Experimental results

- Fe2O3 (α, magnetically split sextet, first of two fitted components, for Fe, 298 K): quadrupole splitting (measured) 0.24 mm/s
- SnWO4 (alpha, for Sn, 77 K): quadrupole splitting (measured) 1.15 mm/s
- FeO(OH) (akaganéite, magnetically ordered, second of three sextets, for Fe, 4.2 K): quadrupole splitting (measured) 0.24 mm/s
- K3Ir(CN)6 (for Ir, 4.2 K): quadrupole splitting (measured) 0.3 mm/s
- Fe3(PO4)2(H2O)8 (vivianite, Fe2+ at M1; third natural sample, partly oxidised, for Fe, 298 K): quadrupole splitting (measured) 2.44 mm/s
- FeN0.102 (Fm-3m, austenite, Fe with two nearest N and N in second shell (ordered-model fit), for Fe): quadrupole splitting (measured) 0.95 mm/s
- GaSb (dilute 129I impurity from implanted 129mTe, as-implanted non-substitutional site, for I, 4.2 K): quadrupole splitting (measured) 3.75 mm/s
- CoFeF5(H2O)2 (Fe3+ site, for Fe, 300 K): quadrupole splitting (measured) 0.63 mm/s